{"formula": "Fe0.870Si0.130 (7 wt% Si, along [100])", "source": "experimental", "saturation magnetostriction [10⁻⁶]": -5}
{"formula": "Ni (polycrystal, semi-hard)", "source": "experimental", "saturation magnetostriction [10⁻⁶]": -35}
{"formula": "Ni66Co34 (film, 550 Å thick)", "source": "experimental", "saturation magnetostriction [10⁻⁶]": -5}
{"formula": "Yb3Fe5O12 (along [111], 298 K)", "source": "experimental", "saturation magnetostriction [10⁻⁶]": -5}
{"formula": "Fe74Ru4Si6B16 (amorphous, melt-quenched ribbon, 298 K)", "source": "experimental", "saturation magnetostriction [10⁻⁶]": 27.7}
{"formula": "MnNi3 (Pm-3m, Cu3Au(L1_2) type, ordered, along [111], 290 K)", "source": "experimental", "saturation magnetostriction [10⁻⁶]": -0.5}
{"formula": "Ti0.18Fe2.82O4 (spinel, along [111], 290 K)", "source": "experimental", "saturation magnetostriction [10⁻⁶]": 109}
{"formula": "CoFe2O4 (polycrystal, cubic)", "source": "experimental", "saturation magnetostriction [10⁻⁶]": -110}
{"formula": "Fe3O4 (magnetite, along [100])", "source": "experimental", "saturation magnetostriction [10⁻⁶]": -19.6}
{"formula": "Fe84.6Al15.4 (along [100])", "source": "experimental", "saturation magnetostriction [10⁻⁶]": 89}
{"formula": "Co66.8Fe4.5Ni1.5Nb2.2Si10B15 (amorphous)", "source": "experimental", "saturation magnetostriction [10⁻⁶]": 0}
{"formula": "NiFe2O4 (along [100], 298 K)", "source": "experimental", "saturation magnetostriction [10⁻⁶]": -46}